When Au (4f7/2, for Au) is measured, the core-level binding energy is 83.9 eV.
Researchers measured CaCO3 (1s, for O) and found that its core-level binding energy is 531 eV.
Researchers measured Gd (4p1/2, for Gd) and found that its core-level binding energy is 286 eV.
Researchers measured C3N4 (powder, graphitic, C 1s, C-(N)3 carbon, adventitious C 1s at 284.62 eV, for C) and found that its core-level binding energy is 287.81 eV.
When NaI (3d5/2, for I) is measured, the core-level binding energy is 618.9 eV.
Researchers measured RbI (3p3/2, for Rb) and found that its core-level binding energy is 237.8 eV.
When Yb (4p1/2, for Yb) is measured, the core-level binding energy is 388.9 eV.
When WO3 (powder, W 4f, for W, 298 K) is measured, the core-level binding energy is 35.6 eV.
Researchers measured K2HfF6 (powder, 2p3/2, relative to vacuum, charging-corrected with C 1s = 290.0 eV, for K) and found that its core-level binding energy is 298.5 eV.
Researchers measured Re (5p3/2, for Re) and found that its core-level binding energy is 34.6 eV.
When Pr (M3, for Pr) is measured, the core-level binding energy is 1243 eV.
When ZnO (P63mc, film, wurtzite, 2p3/2, Ga-doped film, for Zn) is measured, the core-level binding energy is 1021.6 eV.
Researchers measured PbO2 (film, 4f7/2, Pb4+ component, electrodeposited non-stoichiometric coating, for Pb) and found that its core-level binding energy is 137.07 eV.
When Cu2ZnSnS4 (film, 3d5/2, SILAR film, for Sn) is measured, the core-level binding energy is 486.73 eV.
When KF (2s, for F) is measured, the core-level binding energy is 28 eV.
Researchers measured In2O3 (film, cubic, 3d3/2, for In) and found that its core-level binding energy is 452 eV.
Researchers measured Nb (2p3/2, for Nb) and found that its core-level binding energy is 2370.5 eV.
When BN (1s, for N) is measured, the core-level binding energy is 398.1 eV.
Researchers measured W (4f7/2, for W) and found that its core-level binding energy is 31.37 eV.
Researchers measured Se (Se 3p3/2, for Se) and found that its core-level binding energy is 159.9 eV.
Researchers measured B2O3 (1s, in tribological transfer film, for B) and found that its core-level binding energy is 192 eV.
When Ag2WO4 (powder, β, O 1s, for O) is measured, the core-level binding energy is 530.6 eV.
When Mo0.8Re0.2S2 (3d5/2, Mo surrounded by 6 Mo atoms, for Mo) is measured, the core-level binding energy is 229.6 eV.
Researchers measured Li2CO3 (film, 1s, component of mixed surface layer on Li, LiAsF6 electrolyte, for Li) and found that its core-level binding energy is 55.6 eV.
Researchers measured Ag2O (powder, 3d5/2, for Ag) and found that its core-level binding energy is 367.8 eV.
When LiNi0.79Co0.1Mn0.1Cr0.01O2 (R-3m, powder, α-NaFeO2 type, 2p3/2, second fitted Ni2+ component, C 1s at 284.6 eV, for Ni) is measured, the core-level binding energy is 854.6 eV.
When Au (4p1/2, for Au) is measured, the core-level binding energy is 642.9 eV.
Researchers measured MoS2 (film, 3d3/2, sputtered coating with surface oxidation, for Mo) and found that its core-level binding energy is 232.1 eV.
Researchers measured Mg3Si2O5(OH)4 (serpentine, 1s, for Mg) and found that its core-level binding energy is 1304.9 eV.
Researchers measured Ce2O3 (3d5/2, main peak, oxidised Ce foil surface, for Ce) and found that its core-level binding energy is 885.8 eV.
Researchers measured WC (film, for W) and found that its core-level binding energy is 32.1 eV.
When MoO3 (3d5/2, referenced to metallic Mo 3d5/2 at 227.94 eV, for Mo) is measured, the core-level binding energy is 232.5 eV.